formula	zone-centre TO phonon (experimental) [cm⁻¹]
InSb (F-43m, zincblende, 298 K)	174
CdS (A1, along c)	235
InSb (600 K)	175.7
CaF2 (Fm-3m, fluorite, 298 K)	257
MgO (table mostly at 300 K)	398
CdS0.77Se0.23 (A1, lower of two modes, along c)	179.6
MgO	400
BeO (P63mc, wurtzite (bromellite), E1)	723
CdTe (cubic)	140
AgCl	100.9
AlSb	314
ZnSe (F-43m, zincblende, 300 K)	206